formula	unit cell (measured)
Cr2Al11 (orthorhombic)	a = 24.85 Å, b = 24.75 Å, c = 30.26 Å
In (I4/mmm, A6, 293 K)	a = 4.594 Å